Measured properties

As measured, SnF4 is found to have a melting point of 447 °C. NaCl (approximate) was studied experimentally, and its melting point equals 801 °C. As measured, Mg2Y (P63/mmc, MgZn2 type, incongruent, peritectic) is found to have a melting point of 780 °C. As measured, MnCl2(H2O)4 (monoclinic) is found to have a melting point of 58 °C. Pb was studied experimentally, and its melting point equals 327.5 °C. AgAsS2 was studied experimentally, and its melting point equals 420 °C. TiO2 (nonstoichiometric compound) was studied experimentally, and its melting point equals 1920 °C. As measured, PbO is found to have a melting point of 879 °C. As measured, Pt is found to have a melting point of 1751 °C. ZrCr2 was studied experimentally, and its melting point equals 1650 °C. NaI was studied experimentally, and its melting point equals 661.5 °C. Ni3Sb5 (incongruent) was studied experimentally, and its melting point equals 626 °C. Zr (bcc) was studied experimentally, and its melting point equals 1852 °C. As measured, Se (monoclinic) is found to have a melting point of 144 °C. KAlSi3O8 (potassium feldspar, incongruent, forms leucite) was studied experimentally, and its melting point equals 1150 °C. As measured, SiO2 is found to have a melting point of 1728 °C. As measured, Pu2Rh (incongruent (peritectic)) is found to have a melting point of 940 °C. Ca3Si2O7 was studied experimentally, and its melting point equals 1478 °C. As measured, Cu (commercial purity, electrolytic tough pitch) is found to have a melting point of 1083 °C. VC was studied experimentally, and its melting point equals 2770 °C. BaMoO4 was studied experimentally, and its melting point equals 1450 °C. K3ThF7 (congruent) was studied experimentally, and its melting point equals 865 °C. YI3 was studied experimentally, and its melting point equals 1000 °C. As measured, U3Sb4 is found to have a melting point of 1693 °C. Al2O3 (corundum, approximate) was studied experimentally, and its melting point equals 2020 °C. As measured, LiI(H2O)3 is found to have a melting point of 73 °C. As measured, Fe2Si (congruent) is found to have a melting point of 1215 °C. As measured, Zr (approximate) is found to have a melting point of 1850 °C. NdCl3(H2O)6 was studied experimentally, and its melting point equals 127 °C. In2Mn3I12 (incongruent, metastable phase) was studied experimentally, and its melting point equals 220 °C. Ho (hexagonal) was studied experimentally, and its melting point equals 1470 °C. As measured, GeSbBiTe4 (trigonal, congruent) is found to have a melting point of 577 °C.